Laboratory data

## Fe (Im-3m, α, bcc, low-temperature limit, calorimetric)
Measured results
Debye temperature: 464 K

## GaAs (measured at about half the Debye temperature)
Measured results
Debye temperature: 344 K

## PbS (rock salt, 300 K)
Measured results
Debye temperature: 229 K

## NbC0.83 (Nb6C5 superstructure, ordered, calorimetric)
Measured results
Debye temperature: 391 K

## Ir (mostly from low-temperature calorimetry)
Measured results
Debye temperature: 420 K

## HoB12
Measured results
Debye temperature: 1234 K

## Ga (fitted where Cv is about half the Dulong-Petit value, calorimetric)
Measured results
Debye temperature: 240 K

## As2O5 (at T about half the Debye temperature, calorimetric)
Measured results
Debye temperature: 240 K